## KC8 (stage-1 graphite intercalation compound, conductivity, along c, 298 K)
Measured results
resistivity: 526 μΩ cm

## Ru (273 K)
Measured results
resistivity: 7.1 μΩ cm

## Al (polycrystal, 77 K)
Measured results
resistivity: 0.24 μΩ cm

## Al (overhead line conductor wire)
Measured results
resistivity: 2.8 μΩ cm

## Cr (293 K)
Measured results
resistivity: 14 μΩ cm

## Mn (β)
Measured results
resistivity: 90 μΩ cm

## Li (printed as conductivity, 273 K)
Measured results
resistivity: 8.6 μΩ cm

## Hf2InC (211 MAX phase, 300 K)
Measured results
resistivity: 55 μΩ cm

## NbC (298 K)
Measured results
resistivity: 51 μΩ cm

## Pb (fcc, 293 K)
Measured results
resistivity: 21 μΩ cm

## La (hcp)
Measured results
resistivity: 57 μΩ cm

## Cu (bulk, 293 K)
Measured results
resistivity: 1.7 μΩ cm

## Fe0.737Si0.164Al0.099 (9.5 wt% Si, 5.5 wt% Al)
Measured results
resistivity: 80 μΩ cm

## TiB2 (ceramic, hot pressed, 98% dense)
Measured results
resistivity: 15 μΩ cm

## Cu0.8926Ni0.1074 (350 K)
Measured results
resistivity: 14 μΩ cm

## Sb (rhombohedral, 293 K)
Measured results
resistivity: 40 μΩ cm